Reported measurements

## AlSb (bulk, approximate value, 300 K)
Experimental results
hole mobility: 420 cm²/(V s)

## Ge (highest value obtained, drift, 300 K)
Experimental results
hole mobility: 1800 cm²/(V s)

## InAs (approximate, depends on doping and preparation)
Experimental results
hole mobility: 460 cm²/(V s)

## GaSb (F-43m, zincblende, 300 K)
Experimental results
hole mobility: 800 cm²/(V s)